Laboratory data

Nb2.97Ge (Pm-3n, film, A15, transition midpoint, sputtered film) | lab-measured | superconducting temperature 20.9 K